Experiments find that Ga (298.15 K) has a heat capacity of 6.25 cal/(mol K).
Experiments find that CoS (291 K) has a heat capacity of 11.33 cal/(mol K).